Laboratory data

CeO2 (film, O 1s, Ce-O component, as-deposited film on stainless steel, for O) | measured | core-level binding energy 529.2 eV
KH2PO4 (2p, for P) | measured | core-level binding energy 133.9 eV
As2O3 (O 1s, average of database entries, for O) | measured | core-level binding energy 531.9 eV
Cs (5p, for Cs) | measured | core-level binding energy 12 eV
Cs (5p1/2, for Cs) | measured | core-level binding energy 14 eV
C3N4 (powder, graphitic, P 2p, P dopant at about 0.3 wt%, for P) | measured | core-level binding energy 133.1 eV
Sm2O3 (3d3/2, for Sm) | measured | core-level binding energy 1108 eV
Tb (4d5/2, multiplet-split, for Tb) | measured | core-level binding energy 150.5 eV
La0.5Ca0.5MnO3 (3p, Mn3+ component, for Mn) | measured | core-level binding energy 48.4 eV
ZnO (1s, referenced to adventitious C 1s at 284.9 eV, for O) | measured | core-level binding energy 530.7 eV
Hf0.37Ti0.75O2 (film, 1s, component assigned to Ti-O, PEALD film with C and Cl residue, for O, 298 K) | measured | core-level binding energy 530.05 eV
Ca (2p, for Ca) | measured | core-level binding energy 346.3 eV
LaFe0.65Co0.35O3 (perovskite, 3d5/2, for La, 298 K) | measured | core-level binding energy 833.7 eV
Y0.80Ca0.20MnO3 (2p3/2, C 1s at 284.8 eV, for Ca) | measured | core-level binding energy 347.2 eV
Na (2s, apparently relative to vacuum level, for Na) | measured | core-level binding energy 65.7 eV
Au (polycrystal, fcc, 4f7/2, for Au) | measured | core-level binding energy 83.6 eV